FeNb4Se8 is a metallic conductor, and has no band gap.

For lead hexaferrite (PbFe12O19), the band gap is about 2.3 eV.